Experimental results

Experiments find that Ni0.79Al0.21 (Fm-3m, A1 (fcc), solid solubility limit) has a unit cell of a = 3.55 Å. Experiments find that SmTl (Pm-3m, CsCl type, 298 K) has a unit cell of a = 3.81 Å. Experiment gives NiSe (P63/mmc, NiAs type) a unit cell of a = 3.66 Å, c = 5.35 Å. Experiments find that InMg (P4/mmm, L1_0 (AuCu type)) has a unit cell of a = 3.24 Å, c = 4.38 Å. Experiment gives Bi2Sr2Ca2Cu3O10 (tetragonal Bi-2223) a unit cell of a = 5.39 Å, c = 37.1 Å. Experiment gives (Sn0.58Bi0.42Se)1.157VSe2 (film, misfit layer, Sn1-xBixSe sublattice) a unit cell of a = 6 Å. Experiment gives CeBrH2 (R-3m) a unit cell of a = 4 Å, c = 31.51 Å. Experiment gives PH3 (P213, cubic, frozen solid) a unit cell of a = 6.31 Å. Experiment gives K2S3O6 (K5_1 type) a unit cell of a = 9.8 Å, b = 13.6 Å, c = 5.76 Å. Experiments find that CsCrO3F (I41/a, scheelite) has a unit cell of a = 5.72 Å, c = 14.5 Å. Experiments find that CoS2 (Pa-3, pyrite type) has a unit cell of a = 5.52 Å. Experiment gives Pb2Cl3(OH) (penfieldite) a unit cell of a = 11.28 Å. Experiment gives Cd3Nd (Fm-3m, Fe3Al type (D0_3)) a unit cell of a = 7.18 Å. Experiment gives La0.9Eu0.05Y0.05BO3 (powder, aragonite) a unit cell of a = 5.85 Å, b = 8.21 Å, c = 5.09 Å. Experiment gives Fe(BF4)2(H2O)6 (hexagonal) a unit cell of a = 15.49 Å, c = 5.33 Å. Experiment gives Tl2NiF4 (I4/mmm, K2NiF4 type) a unit cell of a = 4.05 Å, c = 14.22 Å. Experiments find that Fe0.3Rh0.7 (fcc, quenched from 1200 °C in H2) has a unit cell of a = 3.77 Å. Experiments find that CaAg0.5Ga3.5 (I4/mmm, ThCr2Si2 type) has a unit cell of a = 4.28 Å, c = 11.03 Å. Experiment gives Cu2CdSiTe4 (tetragonal) a unit cell of a = 6.11 Å. Experiment gives Ti (Im-3m, β) a unit cell of a = 3.31 Å. Experiment gives Na2Ca3(CO3)4 (P1n1 setting, synthesized at 6 GPa) a unit cell of a = 31.44 Å, b = 8.2 Å, c = 7.44 Å. Experiments find that Zn(NH4)2(PO3)4 has a unit cell of a = 11.27 Å, b = 12.79 Å, c = 7.76 Å. Experiments find that CrMoSi (P63/mmc, MgZn2 type) has a unit cell of a = 5 Å, c = 8.11 Å. Experiments find that MoSi2 (β, CrSi2 type) has a unit cell of a = 4.6 Å, c = 6.55 Å.